Reported measurements

[experimental] Ba2CuF6 (orthorhombic): unit cell = a = 5.937 Å, b = 5.837 Å, c = 15.852 Å